compound, source, melting point [°C]
HgK (congruent melting not certain), experimental, 178
Te (hexagonal A8), experimental, 449.5
"Al (polycrystal, 1199 high-purity grade, O temper)", experimental, 660
NaSb (monoclinic), experimental, 475
"AgMg3 (ε, incongruent, peritectic)", experimental, 492
RbI3, experimental, 190
AgInP2Se6, experimental, 673
KCdCl3, experimental, 430
ZrBr4 (sublimes at 357 C at ambient pressure), experimental, 450
MgF2 (rutile), experimental, 1266
"SrAl2Si2O8 (C2/c, monocelsian)", experimental, 1650
Po, experimental, 252
ThSe, experimental, 1740
"V (Im-3m, bcc)", experimental, 1919
Si2F6, experimental, -18.2
"Y3Al5O12 (Ia-3d, garnet, Nd-doped)", experimental, 1950
HgNa (incongruent), experimental, 215
As2S3 (congruent), experimental, 310
Li2TeCl6(H2O)6, experimental, 81.4
Cs2CdCl4, experimental, 473
SnCl2(H2O)2, experimental, 40
"U (Im-3m, γ, bcc)", experimental, 1132.4
Fe, experimental, 1525
NH4H2PO4 (tetragonal), experimental, 190
NaNO2, experimental, 284
ZrCl4 (sublimes at 1 atm), experimental, 437
Ca3Si2O7, experimental, 1460
Ta2O5, experimental, 1882
Al23O27N5 (ceramic), experimental, 2140
NiCl2 (sublimes at 1 atm below this), experimental, 1001
MoCl5 (monoclinic), experimental, 194.4
In, experimental, 155